Reported measurements

Measurements on Fe2VGa (Fm-3m, L2_1) yield a unit cell of a = 5.782 Å. By experiment, one obtains for ErPrS3 (CeTmS3 type, monoclinic, angle is gamma) a unit cell of a = 11.09 Å, b = 21.42 Å, c = 3.98 Å. By experiment, one obtains for Ag2CdI4 (Pm-3m, cubic, high-temperature phase, above 380 K) a unit cell of a = 5.05 Å. By experiment, one obtains for Sr2CrMoO6 (I4/m, rock-salt-ordered double perovskite) a unit cell of a = 5.534 Å, c = 7.825 Å. By experiment, one obtains for Na2Mn(SO4)2(H2O)2 (powder, kröhnkite type) a unit cell of a = 5.821 Å, b = 12.996 Å, c = 5.492 Å. By experiment, one obtains for PrCo12B6 (R-3m, SrNi12B6 type, 298 K) a unit cell of a = 9.484 Å. By experiment, one obtains for SmNiSi2 (CeNiSi2 type) a unit cell of a = 4.073 Å, b = 16.423 Å, c = 4.002 Å. Measurements on Np (β, tetragonal) yield a unit cell of a = 4.895 Å, c = 3.386 Å. Measurements on CaCr0.5Nb0.5O3 (monoclinic perovskite) yield a unit cell of a = 3.85 Å, b = 3.85 Å, c = 3.85 Å. Measurements on Ba0.6K0.4BiO3 (Pm-3m) yield a unit cell of a = 4.287 Å. Measurements on CePd2Ge (YPd2Si type) yield a unit cell of a = 7.668 Å, b = 6.972 Å, c = 5.757 Å. By experiment, one obtains for KLi3Sn2Si12O30 (P6/mcc, brannockite) a unit cell of a = 10.02 Å, c = 14.25 Å. By experiment, one obtains for Na1.8K1.4Mg0.6Al4.4Si31.6O72(H2O)18 (powder, ferrierite, natural mineral) a unit cell of a = 19.01 Å, b = 14.135 Å, c = 7.486 Å. By experiment, one obtains for La0.88Ce0.12FeO3 (powder, 298 K) a unit cell of a = 5.561 Å, b = 7.855 Å, c = 5.551 Å. Measurements on Gd3Cl3C (I4132) yield a unit cell of a = 10.734 Å. Measurements on PrV2Al20 (Fd-3m, CeCr2Al20 type, 298 K) yield a unit cell of a = 14.591 Å. By experiment, one obtains for Be13Mg (Fm-3c, D2_3) a unit cell of a = 10.166 Å. By experiment, one obtains for Os4Al13 (mC34) a unit cell of a = 17.64 Å, b = 4.228 Å, c = 7.773 Å. Measurements on ZnO (P63mc, wurtzite) yield a unit cell of a = 3.246 Å, c = 5.2 Å. By experiment, one obtains for As (α-metallic, 299 K) a unit cell of a = 3.76 Å, c = 10.548 Å. By experiment, one obtains for Fe2GaGe (P6/mmm, CoSn type (B35)) a unit cell of a = 5.01 Å. Measurements on Na2CaMg5Si8O22F2 (fluor-richterite, monoclinic amphibole) yield a unit cell of a = 9.823 Å, b = 17.957 Å, c = 5.268 Å. Measurements on NiO (face-centred cubic) yield a unit cell of a = 4.168 Å. By experiment, one obtains for P7Pt72Sn21 (P4/mmm, powder, AsPd5Tl type) a unit cell of a = 3.94 Å, c = 6.95 Å. Measurements on Tl2Ba2CaCu2O8 (I4/mmm, some Tl/Ca site mixing) yield a unit cell of a = 3.855 Å, c = 29.318 Å. By experiment, one obtains for LaNi2B2C (I4/mmm, 298 K) a unit cell of c = 9.824 Å. By experiment, one obtains for NaAlSi2O6 (polycrystal, jadeite, recovered from high pressure, in multiphase aggregate) a unit cell of c = 5.219 Å. By experiment, one obtains for DyBa2Cu3O6.24 (tetragonal, annealed in vacuum) a unit cell of a = 3.866 Å, c = 11.783 Å. Measurements on H2SO4(H2O)4 (P-421c) yield a unit cell of a = 7.484 Å, c = 6.349 Å. By experiment, one obtains for NbN0.92 (P63/mmc, δ', NiAs type) a unit cell of a = 2.968 Å, c = 5.549 Å. By experiment, one obtains for PbCl2 (cotunnite) a unit cell of a = 7.62 Å, b = 9.05 Å, c = 4.535 Å. Measurements on KAlSi3O8 (microcline, triclinic) yield a unit cell of a = 8.54 Å, b = 12.97 Å, c = 7.22 Å.